Experimental results

In the laboratory, Ho2WO6 shows a monoclinic angle β of 104.45 °.
According to lab measurements, Ca2SiO4 (belite β) has a monoclinic angle β of 94.58 °.
According to lab measurements, K2H2P2O7(H2O)0.5 has a monoclinic angle β of 120.9 °.
In the laboratory, SbTe4Ga2Cl7 (monoclinic) shows a monoclinic angle β of 94.24 °.
According to lab measurements, Rb4Ge2Se6 has a monoclinic angle β of 124.41 °.
According to lab measurements, AgAuS (petrovskaite) has a monoclinic angle β of 95.68 °.
According to lab measurements, FeAsSe (arsenopyrite type, 298 K) has a monoclinic angle β of 113.4 °.
According to lab measurements, FeSO4(OH)(H2O)2 (butlerite) has a monoclinic angle β of 108.5 °.
In the laboratory, KCa(NH2)3 shows a monoclinic angle β of 106.7 °.
In the laboratory, Na3GeS3(OH)(H2O)8 (monoclinic) shows a monoclinic angle β of 110.72 °.
In the laboratory, Sc2Ho3S7 (monoclinic Y5S7 type) shows a monoclinic angle β of 104.7 °.
In the laboratory, ZnP4O11 (P21/c setting) shows a monoclinic angle β of 110.13 °.
In the laboratory, LiKNa2Fe2Ti2(Si4O12)2 (neptunite) shows a monoclinic angle β of 115.43 °.
According to lab measurements, Mn3(PO4)2(H2O)7 (switzerite) has a monoclinic angle β of 110.05 °.
In the laboratory, Na2Mg3Fe2(Si8O22)(OH)2 (magnesioriebeckite, tremolite type) shows a monoclinic angle β of 103.3 °.
According to lab measurements, Dy3Ni19B10 (298 K) has a monoclinic angle β of 91.31 °.
According to lab measurements, TaS3 (monoclinic) has a monoclinic angle β of 109.99 °.
In the laboratory, Co(PO3)2 shows a monoclinic angle β of 108.15 °.
In the laboratory, K1.4Sn2.2Bi7.4Se14 shows a monoclinic angle β of 109.52 °.
In the laboratory, KCe2(SO4)4 shows a monoclinic angle β of 132 °.
In the laboratory, NH4Fe0.53V0.47BP2O8(OH) (monoclinic) shows a monoclinic angle β of 102.28 °.
In the laboratory, AgPb2Br5 shows a monoclinic angle β of 95.95 °.
In the laboratory, Ce2(SO4)3(H2O)5 (monoclinic) shows a monoclinic angle β of 119.85 °.
According to lab measurements, K5Mn2B2P5O19(OH)2 (monoclinic) has a monoclinic angle β of 101.46 °.